[experimental] Ni3Mn (disordered solid solution, absolute saturation, 0 K): saturation magnetisation = 0.0691 T
[experimental] Gd0.1Co0.9 (amorphous, film): saturation magnetisation = 0.804 T
[experimental] BaFe11AlO19 (M-type hexagonal ferrite): saturation magnetisation = 0.4 T
[experimental] Fe6Co50Ni20Si12B12 (amorphous): saturation magnetisation = 0.6 T
[experimental] SmCo2Fe2B (P6/mmm, CeCo4B type, 4.2 K): saturation magnetisation = 0.891 T
[experimental] NdFeO3 (weak ferromagnetism of canted antiferromagnet, along easy axis, along c, 298 K): saturation magnetisation = 0.0062 T
[experimental] (MnO)60(Fe2O3)40 (polycrystal): saturation magnetisation = 0.39 T
[experimental] (MnO)80(Fe2O3)20: saturation magnetisation = 0.13 T
[experimental] Y3In0.55Fe4.45O12 (garnet, 293 K): saturation magnetisation = 0.175 T
[experimental] Gd0.6Y2.4Fe4.3Ga0.7O12 (film): saturation magnetisation = 0.045 T
[experimental] YCo5 (P6/mmm, CaCu5 type): saturation magnetisation = 1.095 T
[experimental] Tb3Fe5O12 (Ia-3d, garnet, 293 K): saturation magnetisation = 0.0188 T